Measured properties

compound & method & volume thermal expansion coefficient [10⁻⁶/K] \\
\hline
KClO3 (mean over range, 78 to 195 K) & experiment & 130 \\
Zr (α, 673 K) & experiment & 24.72 \\
(Mg0.4Fe0.6)2SiO4 (Fd-3m, spinel, in vacuum, from Grüneisen-theory fit to measured volumes, 294 K) & experiment & 18.2 \\
Ca3Al2Si3O12 (grossular) & experiment & 23.9 \\
InP & experiment & 13.5 \\
KCl (303 to 348 K) & experiment & 115 \\
CuAu(CN)4 & experiment & 68.7 \\
MgO (Fm-3m, periclase, 300 K) & experiment & 31.6 \\
SiO2 (amorphous, 273 to 353 K) & experiment & 1.3 \\
AlBr3 (195 to 291 K) & experiment & 400 \\
Ca3Al2(SiO4)3 (garnet (grossularite), 673 K) & experiment & 23 \\
CsAl(SO4)2(H2O)12 (cubic, 298 K) & experiment & 84 \\
Mg3Al2(SiO4)3 (garnet (pyrope), 293 K) & experiment & 19 \\
MgAl2O4 (Fd-3m, spinel, 298 K) & experiment & 20.79 \\
Re (three times linear coefficient) & experiment & 20 \\
K2SO4 (300 K) & experiment & 91.4 \\